Measured properties

V (M1, for V) | experimental | core-level binding energy 66 eV
BN (film, hexagonal, 1s, film mixed with B, for B) | experimental | core-level binding energy 191.2 eV
As2S3 (3d, for As) | experimental | core-level binding energy 43.5 eV
CsI (4d5/2, for Cs) | experimental | core-level binding energy 76.2 eV